Experimental results

According to lab measurements, SiO2 (quartz, trigonal, 298 K) has an elastic constant C12 of 7.04 GPa. According to lab measurements, Ni (300 K) has an elastic constant C12 of 140 GPa. In the laboratory, UO2 (fluorite, 298 K) shows an elastic constant C12 of 116 GPa. According to lab measurements, Ta (Im-3m, bcc, adiabatic, 300 K) has an elastic constant C12 of 157 GPa. According to lab measurements, NaBr (300 K) has an elastic constant C12 of 10.01 GPa. According to lab measurements, Al (Fm-3m, fcc, 298 K) has an elastic constant C12 of 61 GPa. In the laboratory, KCl (295 K) shows an elastic constant C12 of 6.98 GPa. According to lab measurements, (ZrO2)0.8891(Y2O3)0.1109 (cubic, 293 K) has an elastic constant C12 of 102.4 GPa. According to lab measurements, (Mg0.91Fe0.09)2SiO4 (Fd-3m, ringwoodite (γ)) has an elastic constant C12 of 118 GPa. According to lab measurements, NaCl (cubic, 298 K) has an elastic constant C12 of 12.8 GPa. According to lab measurements, CdS (P63mc, greenockite, 298 K) has an elastic constant C12 of 54 GPa. In the laboratory, Cr (77 K) shows an elastic constant C12 of 89.6 GPa. According to lab measurements, ZrSiO4 (zircon) has an elastic constant C12 of 70.3 GPa. According to lab measurements, Ag (fcc) has an elastic constant C12 of 94 GPa. According to lab measurements, CoO (298 K) has an elastic constant C12 of 146.99 GPa. According to lab measurements, Ar (solid, extrapolated to 0 K, 0 K) has an elastic constant C12 of 1.83 GPa. According to lab measurements, Ba2NaNb5O15 (orthorhombic 2mm) has an elastic constant C12 of 104 GPa. According to lab measurements, Al (300 K) has an elastic constant C12 of 63 GPa. According to lab measurements, Y3Fe2(FeO4)3 (garnet, 298 K) has an elastic constant C12 of 110.6 GPa. According to lab measurements, TiN (film, cubic, epitaxial single-crystal film on MgO(001), 0.44 um thick) has an elastic constant C12 of 145 GPa. According to lab measurements, (NH4)2BeF4 (190 K) has an elastic constant C12 of 13.7 GPa. In the laboratory, CaMgSi2O6 (diopside) shows an elastic constant C12 of 84.4 GPa. In the laboratory, CaF2 (Fm-3m, fluorite) shows an elastic constant C12 of 43.3 GPa. In the laboratory, Ag (Fm-3m, fcc, 100 K) shows an elastic constant C12 of 96.66 GPa.